Laboratory data

Ag3Sn (TiCu3 family, superstructure not established) | measured | unit cell a = 5.98 Å
InLa3Sn0.5Se7 (hexagonal) | measured | unit cell a = 10.653 Å
KMnCl3(H2O)2 (triclinic) | measured | unit cell a = 6.49 Å, b = 6.91 Å, c = 9.91 Å
Cu6Fe2SnS8 (mawsonite, tetragonal, larger tetragonal cell, c = 1071.1 pm) | measured | unit cell a = 10.745 Å
K2S3O6 (K5_1 type) | measured | unit cell a = 9.8 Å, b = 13.6 Å, c = 5.76 Å
Cu2OCl2 (melanothallite) | measured | unit cell a = 9.595 Å, b = 9.693 Å, c = 7.461 Å
Sn3Pb6Sb3FeS16 (potosiite, pseudo-hexagonal subcell, triclinic) | measured | unit cell c = 17.28 Å
Sn2.2Bi2.52Se6 (orthorhombic) | measured | unit cell a = 21.186 Å, b = 4.196 Å, c = 13.844 Å
Tl5Sb5As8S22 (rebulite) | measured | unit cell a = 17.441 Å, b = 7.363 Å, c = 32.052 Å
Ag3Pb10Sb8As11S40 (barikaite) | measured | unit cell b = 8.075 Å
Bi2Sr1.5Ca1.5Cu2O8.22 (orthorhombic) | measured | unit cell a = 5.396 Å
GeSe0.65Te0.35 (cubic, 873 K) | measured | unit cell a = 5.839 Å